## MnS (β, for Mn, 4.7 K)
Measured results
ordered moment: 5 μB

## GdBa2Cu3O6.5 (for Gd)
Measured results
ordered moment: 6.9 μB

## UPd2Al3 (hexagonal, moments in basal plane, for U)
Measured results
ordered moment: 0.85 μB

## Fe7Se8 (average per Fe, for Fe)
Measured results
ordered moment: 3.86 μB

## Y2Co14B (c site, for Co, 4.2 K)
Measured results
ordered moment: 1.5 μB

## Mn (I-43m, α, site I, for Mn, 4.4 K)
Measured results
ordered moment: 1.9 μB

## U0.5Th0.5Sb (ferromagnetic state; magnetization gives higher value, for U)
Measured results
ordered moment: 1 μB

## Co2SiO4 (Pnma, olivine, Co2 site (x,1/4,z), total moment, for Co, 2.5 K)
Measured results
ordered moment: 3.37 μB

## NpFe2 (Fd-3m, cubic Laves phase (MgCu2 type), for Fe)
Measured results
ordered moment: 1.1 μB

## Fe3Sn2 (R-3m, rhombohedral, for Fe, 4.2 K)
Measured results
ordered moment: 2.02 μB

## HoFe2Si2 (for Ho)
Measured results
ordered moment: 7.4 μB

## UGa3 (magnetically ordered state, for U)
Measured results
ordered moment: 0.9 μB

## FeTiO3 (R-3, ilmenite, for Fe)
Measured results
ordered moment: 4 μB

## CeCu2Ge2 (incommensurate magnetic structure, for Ce)
Measured results
ordered moment: 0.74 μB

## URu2Si2 (body-centred tetragonal, for U)
Measured results
ordered moment: 0.03 μB

## PrFe4As12 (filled skutterudite, in 0.5 T along [001], for Pr, 2 K)
Measured results
ordered moment: 1.59 μB